- CdSe (P63mc, wurtzite, single bond along c, for Cd-Se, along c): bond length (experimental) 2.63 Å
- AlLi3N2 (distorted antifluorite superstructure (cI96), N(1) site, for Li-N): bond length (experimental) 2.15 Å
- Se (grey, for Se-Se): bond length (experimental) 2.37 Å
- CaMgSi2O6 (mean over SiO4 tetrahedra, for Si-O): bond length (experimental) 1.635 Å
- CaGeN2 (I-42d, for Ge-N): bond length (experimental) 1.85 Å
- GaSb (tetrahedrally coordinated structure, for Ga-Sb): bond length (experimental) 2.64 Å
- Cu66Ti33 (amorphous, for Cu-Ti): bond length (experimental) 2.74 Å
- Ba2CuF6 (shortest 2 of 6 bonds, for Cu-F): bond length (experimental) 1.85 Å
- LiAlSi2O6 (C2/c, spodumene, C-centered clinopyroxene, mean of 6, M2 site, for Li-O): bond length (experimental) 2.213 Å
- KN3 (body-centred tetragonal, for K-N): bond length (experimental) 2.96 Å
- Y0.4Pr0.6Ba2Cu3O7 (orthorhombic, Ba-O(2) bond, for Ba-O): bond length (experimental) 2.9953 Å
- CuTeCl (I41/amd, for Te-Te): bond length (experimental) 2.758 Å
- AlN (P63mc, wurtzite, for Al-N): bond length (experimental) 1.92 Å
- Mg(N3)2(H2O)6 (Fmmm, four shorter bonds of octahedron, for Mg-O): bond length (experimental) 2.024 Å
- H2O (ice VII, quenched, at atmospheric pressure, for O-O): bond length (experimental) 2.95 Å
- P (Hittorf's violet, monoclinic, approximate average over similar bonds, for P-P): bond length (experimental) 2.22 Å